Measured properties

According to lab measurements, KHCO3 (kalicinite, specific gravity) has a density of 2.16 g/cm³.

In the laboratory, UVO5 (Pbcm) shows a density of 6.71 g/cm³.

According to lab measurements, NaAl(SO4)2(H2O)6 (tamarugite) has a density of 2.07 g/cm³.

In the laboratory, EuBe13 shows a density of 3.282 g/cm³.

According to lab measurements, Au0.549Ag0.167Cu0.284 has a density of 15.4 g/cm³.

In the laboratory, LiB3O5 (Pna21) shows a density of 2.47 g/cm³.

According to lab measurements, Mg(OH)2 (P-3m1, brucite, specific gravity of natural mineral) has a density of 2.4 g/cm³.

In the laboratory, Mg3Al2(SiO4)3 (Ia-3d, pyrope (garnet)) shows a density of 3.5 g/cm³.

According to lab measurements, Na11Sn2PS12 (tetragonal, calculated from X-ray cell, 280 K) has a density of 2.373 g/cm³.

In the laboratory, MgCO3 (magnesite, mineral specific gravity) shows a density of 3 g/cm³.

In the laboratory, Hf3N4 (cubic) shows a density of 13.06 g/cm³.

In the laboratory, Ce (γ) shows a density of 6.767 g/cm³.

In the laboratory, CuSO4(H2O)5 (chalcanthite) shows a density of 2.2 g/cm³.

In the laboratory, CaCO3 (Pnma, aragonite, printed as specific gravity) shows a density of 2.95 g/cm³.

According to lab measurements, CuS (covelline, natural mineral, specific gravity) has a density of 4.6 g/cm³.

In the laboratory, MgNH4AsO4(H2O)6 (Pmn21) shows a density of 1.95 g/cm³.

According to lab measurements, K3Co(CN)6 has a density of 1.88 g/cm³.

In the laboratory, Ru (one of several solid forms) shows a density of 12.45 g/cm³.

In the laboratory, PbWO4 (I41/a, scheelite, 298 K) shows a density of 8.411 g/cm³.

According to lab measurements, Al2O3 (fiber) has a density of 4 g/cm³.

In the laboratory, Na4CeTiPSi7O22(H2O)5 (laplandite) shows a density of 2.83 g/cm³.

In the laboratory, GeO2 (amorphous) shows a density of 3.629 g/cm³.

According to lab measurements, CdCO3 (R-3c, otavite) has a density of 5 g/cm³.

According to lab measurements, MgF2 (tetragonal) has a density of 3.18 g/cm³.